Experimental results

formula	formation enthalpy (measured) [kJ/mol]
NiCO3 (298.15 K)	-694.5
RbHSO4 (298 K)	-1145
CuFeO2 (hexagonal, 298 K)	-513
GdNi (298 K)	-60
HfN (298.15 K)	-369.2
CoSO4 (orthorhombic)	-889
CdCO3 (R-3c, G0_1, 298 K)	-747
(NH4)2SO4 (mascagnite, 298 K)	-1182.7
ZrO2 (α, 298 K)	-1100.6
K2CO3 (monoclinic)	-1150
CuO (C2/c, 298 K)	-157.3
Cr5Si3 (tetragonal, 298 K)	-211.3
P (red phosphorus, relative to white (yellow) phosphorus, 298 K)	-17.6
Cr2O3 (escolaite, 298.15 K)	-1140.6
NaOH (II)	-427.77
AuF3	-363
AgCl	-127.2
CdS (P63mc, greenockite, 298.15 K)	-149.6
Cr3Si	-138.1
CoBr2 (hcp anion layers)	-221
NaCl (standard enthalpy)	-411
InAs (F-43m, sphalerite)	-61.9
BN (α, hexagonal)	-254
CaAl2Si2O8 (anorthite, 298.15 K)	-4216.5
B10H14 (298.15 K)	-28.9
VO2Cl (298 K)	-766.2
Na2SO4 (Fddd, thenardite, 298 K)	-1387.8
FeWO4 (298 K)	-1184
ZrSiO4 (I41/amd, zircon, 298 K)	-2034.2
FeS (troilite, 298.15 K)	-101
MgCO3 (298 K)	-1096
PrO2 (298 K)	-965.1